Reported measurements

formula & method & thermal conductivity [W/(m K)] \\
\hline
Yb0.056Y0.944Al3(BO3)4 (300 K) & experiment & 4.7 \\
Cd (293 K) & experiment & 91.7 \\
Sb (200 K) & experiment & 30.2 \\
PuO2 (366 K) & experiment & 6.23 \\
Ag (273 to 373 K) & experiment & 418.6 \\
MgTiO3 (ceramic, 1.7% porosity, 298 K) & experiment & 6.7 \\
FeSi2 (doped thermoelectric material) & experiment & 12 \\
CdSb (p-type, along [001], 150 K) & experiment & 3 \\